{"formula": "Hg2.86AsF6 (dc conductivity, in the basal plane)", "source": "lab-measured", "resistivity [μΩ cm]": 100}
{"formula": "NiSi (film, 298 K)", "source": "lab-measured", "resistivity [μΩ cm]": 11}
{"formula": "Tm (P63/mmc, hcp, 298 K)", "source": "lab-measured", "resistivity [μΩ cm]": 79}
{"formula": "Mo (bcc, 273 K)", "source": "lab-measured", "resistivity [μΩ cm]": 5.03}
{"formula": "Pb (polycrystal, 373.2 K)", "source": "lab-measured", "resistivity [μΩ cm]": 27}
{"formula": "Cu (bulk crystalline copper)", "source": "lab-measured", "resistivity [μΩ cm]": 1.67}
{"formula": "Ti (hexagonal, electrical conductivity, 300 K)", "source": "lab-measured", "resistivity [μΩ cm]": 40}
{"formula": "Ag (near 273 K (temperature printed as 237 K))", "source": "lab-measured", "resistivity [μΩ cm]": 1.49}
{"formula": "Au0.93Pt0.07 (single-phase solid solution)", "source": "lab-measured", "resistivity [μΩ cm]": 12}
{"formula": "Ga (along a, 293 K)", "source": "lab-measured", "resistivity [μΩ cm]": 17.5}
{"formula": "Pd0.403Ag0.597", "source": "lab-measured", "resistivity [μΩ cm]": 20.4}
{"formula": "Re (1200 K)", "source": "lab-measured", "resistivity [μΩ cm]": 78}
{"formula": "Bi (trigonal, along c, 293 K)", "source": "lab-measured", "resistivity [μΩ cm]": 138}
{"formula": "Fe0.717Al0.283 (16 wt% Al, approximate composition)", "source": "lab-measured", "resistivity [μΩ cm]": 145}
{"formula": "Ti (film, lowest reported thin-film value, 295 K)", "source": "lab-measured", "resistivity [μΩ cm]": 48}
{"formula": "Sm (ideal, residual resistivity subtracted, 150 K)", "source": "lab-measured", "resistivity [μΩ cm]": 73}
{"formula": "PuRh2 (Fd-3m, MgCu2 type, 300 K)", "source": "lab-measured", "resistivity [μΩ cm]": 117}
{"formula": "Nb (Im-3m, bcc, 273 K)", "source": "lab-measured", "resistivity [μΩ cm]": 15.22}
{"formula": "Cs (293 K)", "source": "lab-measured", "resistivity [μΩ cm]": 21.2}
{"formula": "Tm (295 K)", "source": "lab-measured", "resistivity [μΩ cm]": 62.1}
{"formula": "Al (conductivity, approximate, 293 K)", "source": "lab-measured", "resistivity [μΩ cm]": 2.86}
{"formula": "TiSi2 (film, furnace-grown from co-sputtered alloy)", "source": "lab-measured", "resistivity [μΩ cm]": 25}
{"formula": "Sn (300 K)", "source": "lab-measured", "resistivity [μΩ cm]": 12.4}
{"formula": "Be (in the basal plane, 298 K)", "source": "lab-measured", "resistivity [μΩ cm]": 3.12}